Reported measurements

NbC (cubic) | measured | unit cell a = 4.462 Å
Fe0.946O (wüstite) | measured | unit cell a = 4.307 Å
Pb0.835Mg0.67Al10.33O17 (β''-Al2O3) | measured | unit cell a = 5.61 Å, c = 33.967 Å
Eu2WO6 | measured | unit cell a = 16.73 Å, b = 11.225 Å, c = 5.447 Å
Rh2S3 (orthorhombic) | measured | unit cell a = 8.462 Å, c = 6.138 Å
PbO (tP4) | measured | unit cell a = 3.97 Å
KNp2(PO4)3 (powder, NZP type (β), rhombohedral) | measured | unit cell a = 9.081 Å, c = 25.14 Å
Ag2MnGeS4 (orthorhombic) | measured | unit cell a = 7.947 Å, b = 6.892 Å, c = 6.527 Å